Experimental results

PbSe (intrinsic, 298 K) by measurement -> electron mobility 1200 cm²/(V s)